Measured properties

formula & method & activation energy of diffusion [kcal/mol] \\
\hline
Zn (for Hg, along c, 533 to 686 K) & experiment & 19.7 \\
Nb0.2Ti0.8 (polycrystal, for U, 1173 to 1673 K) & experiment & 51.5 \\
Fe (Fm-3m, gamma, chemical diffusion, solid solution range, for P, 1523 to 1623 K) & experiment & 69.8 \\
Cd (for Au, in the basal plane, 448 to 583 K) & experiment & 26.43 \\
Ag0.9917Sn0.0083 (for Ag, 973 to 1123 K) & experiment & 40.5 \\
U (polycrystal, gamma, for Ni, 1060 to 1312 K) & experiment & 15.66 \\
Zn (for Cd, along c, 497 to 689 K) & experiment & 20.54 \\
Fe0.98Ti0.02 (polycrystal, for Fe, 1273 to 1673 K) & experiment & 51.7 \\
CaSiO3 (α, for Ca) & experiment & 112 \\
Fe (α, for Fe, 1063 to 1173 K) & experiment & 57.2 \\
Ta (polycrystal, for O, 423 to 623 K) & experiment & 27.4 \\
CaAl2(Al2Si2O10)(OH)2 (margarite, high-temperature volume diffusion part, for Ar, 773 to 1273 K) & experiment & 53.7 \\
Au0.49Zn0.51 (β′ (ordered), for Au, 701 to 923 K) & experiment & 27 \\
Au0.66Ag0.34 (110Ag tracer, for Ag, 927 to 1244 K) & experiment & 41.73 \\
Nb0.03U0.97 (γ, chemical interdiffusion, for Nb, 966 to 1298 K) & experiment & 29.9 \\
Sn (for Sb, along [001], 465 to 499 K) & experiment & 29.1 \\